Researchers measured CaSiO3 (β, preliminary, approximate data, for Ca) and found that its activation energy of diffusion is 78 kcal/mol. Researchers measured Sn (single crystal and polycrystal, for Co, 413 to 490 K) and found that its activation energy of diffusion is 22 kcal/mol. When SiO2 (amorphous, type 1 silica, for Na, 843 to 1273 K) is measured, the activation energy of diffusion is 21 kcal/mol. Researchers measured Ag (for Ag) and found that its activation energy of diffusion is 46 kcal/mol. Researchers measured Co0.80Cr0.20 (for Co) and found that its activation energy of diffusion is 103 kcal/mol. When Nb0.631Zr0.369 (for Nb) is measured, the activation energy of diffusion is 79 kcal/mol. Researchers measured LiNbO3 (for Li, in the basal plane, 1203 to 1398 K) and found that its activation energy of diffusion is 68 kcal/mol. Researchers measured Fe0.9789V0.0211 (polycrystal, α, paramagnetic, for Fe, 1373 to 1573 K) and found that its activation energy of diffusion is 62 kcal/mol. Researchers measured Fe (polycrystal, γ, for Mn, 1193 to 1553 K) and found that its activation energy of diffusion is 62 kcal/mol. When Al (chemical diffusion, dilute, for Li, 690 to 870 K) is measured, the activation energy of diffusion is 33 kcal/mol. Researchers measured Ti (polycrystal, beta, for U, 1173 to 1673 K) and found that its activation energy of diffusion is 29 kcal/mol. Researchers measured Fe (α, paramagnetic, for Fe, 1043 to 1157 K) and found that its activation energy of diffusion is 58 kcal/mol. When Pb (high temperature, infinite dilution, for Au) is measured, the activation energy of diffusion is 10 kcal/mol. When Ti (polycrystal, β, second of two Arrhenius terms, for Fe, 1173 to 1873 K) is measured, the activation energy of diffusion is 55 kcal/mol. When Ti (Im-3m, β, for Mo, 1173 to 1523 K) is measured, the activation energy of diffusion is 43 kcal/mol. When C (for Th, in the basal plane, 1673 to 2473 K) is measured, the activation energy of diffusion is 145 kcal/mol. When Cr0.0635Ni0.9365 (polycrystal, for Cr, 1223 to 1523 K) is measured, the activation energy of diffusion is 50 kcal/mol. When Ti (polycrystal, β, higher-energy term of two listed, for Mn, 1173 to 1873 K) is measured, the activation energy of diffusion is 58 kcal/mol. When Zr (polycrystal, α, for C, 873 to 1123 K) is measured, the activation energy of diffusion is 36 kcal/mol. When Ti0.959Fe0.041 (β, for Fe, 1273 to 1573 K) is measured, the activation energy of diffusion is 48 kcal/mol. When Mg2SiO4 (forsterite, Fe-Mg interdiffusion, for Fe, along c, 1173 to 1373 K) is measured, the activation energy of diffusion is 59 kcal/mol. When Ti (polycrystal, β, for Be, 1188 to 1573 K) is measured, the activation energy of diffusion is 40 kcal/mol. Researchers measured Ti (polycrystal, β, 98.94% pure, for Zr, 1193 to 1773 K) and found that its activation energy of diffusion is 35 kcal/mol. When Ce (polycrystal, γ, for Fe) is measured, the activation energy of diffusion is 12 kcal/mol.